## CaCO3 ((10-11) face, calcite)
Experimental results
surface energy: 0.23 J/m²

## SrF2 ((111) face)
Experimental results
surface energy: 0.42 J/m²

## CaF2 ((111) face, in liquid nitrogen, 77 K)
Experimental results
surface energy: 0.4 J/m²

## Zn ((0001) face, hcp)
Experimental results
surface energy: 0.57 J/m²